composition	density (measured) [g/cm³]
Fe3(SO4)4(H2O)14 (P-1, roemerite, calculated from X-ray cell)	2.173
Sm6MnGe2S14 (hexagonal, calculated from X-ray cell)	5.162
SrYb2O4 (Pnma, CaFe2O4 type, X-ray density)	8.42
H2O (P63/mmc, ice I (hexagonal), 273 K)	0.9168
Ca6Si2O7(OH)6 (tricalcium silicate hydrate, hexagonal)	2.56
IF5 (77.15 K)	3.961
Mg2Pb (Fm-3m, antifluorite, solid at the melting point, 823 K)	5
NaAlSi2O6 (C2/c, jadeite)	3.3
Cs2TlVF6 (Fm-3m, powder, elpasolite)	5.38
Bi0.85Dy0.15FeO3 (ceramic, X-ray density, nominal composition, minor impurity phases present)	8.26
Fe2O3 (hematite, natural, 298 K)	5.143
Fe3Al2(SiO4)3 (Ia-3d, garnet (almadite), natural mineral, specific gravity)	4.25
La2Ge3Se9 (orthorhombic)	5.46
WF6 (cubic, calculated from lattice constant)	3.99
Al2O3 (ceramic)	3.91
CaTh(PO4)2 (P21, brabantite, calculated from X-ray cell, unheated)	5.26
ZnInTe2 (tetragonal)	6.39
Ce2(SO4)3(H2O)5 (monoclinic)	3.2
Pr1.32Pb1.68Ge1.67Se7 (hexagonal, calculated from X-ray cell)	6.32
PbSO4 (orthorhombic, 298 K)	6.29
Ge (amorphous, film, approximate, substrate temperature below 250 C)	4.7
Pb (99.93% Pb, 0.08% Cu)	11.35
In2O3 (cubic)	7.179
W (bulk)	19.3